formula, source, activation energy of diffusion [eV]
"Ge (interstitial diffusion, for Cu, 1023 to 1173 K)", lab-measured, 0.18
"Ti (Im-3m, β, below about 1200 C, for Be)", lab-measured, 1.7432
"Fe (Fm-3m, fcc, interstitial diffusion, approximate value, for C)", lab-measured, 1.4744
"SiO2 (amorphous, for H2, 473 to 773 K)", lab-measured, 0.43798
Pb (for Ag), lab-measured, 0.66
"Si (for As, 1373 to 1623 K)", lab-measured, 4.23
"ScH1.7 (for H, 553 to 903 K)", lab-measured, 0.55
Si (for Sb), lab-measured, 3.7
"GaAs (acceptor dopant, for Cd)", lab-measured, 2.43
"Zr3RhH3.7 (amorphous, high-temperature limit, non-Arrhenius below, for H, 442 to 566 K)", lab-measured, 0.36
"NaCl (intrinsic, high-temperature region, for Na)", lab-measured, 1.8
"Au (Fm-3m, fcc, for Au)", lab-measured, 1.8
"Fe75Si25 (Fm-3m, DO3, for Fe)", lab-measured, 1.65
NbH0.033 (for H), lab-measured, 0.1
PbCl2 (for Pb), lab-measured, 1.5524
Al (for Al), lab-measured, 1.25
"Si (for Li, 673 to 773 K)", lab-measured, 0.66
Pb (for Pb), lab-measured, 1.08
"GaP (for Mn, 1223 to 1403 K)", lab-measured, 0.9
"Si (interstitial diffusion, doped with 5e20 cm-3 B, for Cu, 673 to 973 K)", lab-measured, 0.43
"PbSe (for Na, 673 to 1123 K)", lab-measured, 0.401
"Nb (below -50 C, dilute H, for H)", lab-measured, 0.068
"Pd (α, for D, 593 to 923 K)", lab-measured, 0.267
"SiO2 (amorphous, film, Sb2O5 vapor source, for Sb)", lab-measured, 8.75